Measured properties

## S (monoclinic, 293 K)
Measured results
density: 1.92 g/cm³